| formula | density [g/cm³], measured |
|---|---|
| BaSO4 (Pnma, barite, from specific gravity) | 4.5 |
| SiO2 (amorphous, Type II, flame-fused quartz) | 2.2 |
| HgSe (tiemannite) | 8.2 |
| Li3AlAs2 (Ibca, orthorhombic CaF2 superstructure) | 3 |
| SiO2 (amorphous, vitreous silica) | 2.2 |
| Cu2FeSnS4 (stannite, average for natural mineral samples) | 4.4 |
| Zn3As2 (300 K) | 5.6 |
| CuTe (orthorhombic, 298 K) | 7.1 |
| Ca2Ba(CO3)2F2 (Cmcm, podlesnoite, calculated from X-ray cell) | 3.6 |
| Cu (isometric, specific gravity of mineral) | 8.9 |
| FeS2 (pyrite) | 5 |
| Ti2SnC (P63/mmc, theoretical density from lattice parameters) | 6.4 |
| SiO2 (P42/mnm, stishovite, from X-ray cell) | 4.3 |
| WS2 (hexagonal) | 7.5 |
| NaI (Fm-3m, rock-salt) | 3.7 |
| AlPO4(H2O)2 (orthorhombic) | 2.5 |